Laboratory data

FeCO3 (298 K) by measurement -> heat capacity 83.3 J/(mol K)